Reported measurements

Experiments find that Fe(OH)2 (against alpha-Fe, for Fe, 298 K) has an isomer shift of 1.18 mm/s.